Laboratory data

According to lab measurements, PbS (Fm-3m, galena, specific gravity of mineral) has a density of 7.6 g/cm³.
According to lab measurements, Sn (β, tetragonal, 293 K) has a density of 7.3 g/cm³.
According to lab measurements, B (R-3m, β-rhombohedral, X-ray density) has a density of 2.3 g/cm³.
In the laboratory, Ca5Ta2TiO12 (Pnma, ceramic, orthorhombic perovskite, theoretical (X-ray) density) shows a density of 5.41 g/cm³.
According to lab measurements, Pb5SO8 (monoclinic, experimental) has a density of 8.1 g/cm³.
In the laboratory, Ca2GeS4 (orthorhombic) shows a density of 2.58 g/cm³.
In the laboratory, Be (I-70A commercial grade) shows a density of 1.85 g/cm³.
According to lab measurements, Cs2Mg(MoO4)2(H2O)4 (P21/c) has a density of 3.366 g/cm³.
According to lab measurements, Y2Si2O7 (γ, theoretical density) has a density of 4.04 g/cm³.
According to lab measurements, NaNO2 has a density of 2.16 g/cm³.
According to lab measurements, NH4SCN (P21/c) has a density of 1.305 g/cm³.
In the laboratory, MoGe2 (I4/mmm, β, MoSi2 type, calculated from X-ray cell) shows a density of 8.91 g/cm³.
In the laboratory, Ca9Si6O18(OH)6(H2O)8 (P-1, jennite, X-ray density) shows a density of 2.32 g/cm³.
According to lab measurements, CaCO3 (Pnma, aragonite, specific gravity relative to water) has a density of 2.9 g/cm³.
According to lab measurements, K2Ca(SO4)2(H2O) (syngenite) has a density of 2.579 g/cm³.
In the laboratory, AgCl (cubic) shows a density of 5.56 g/cm³.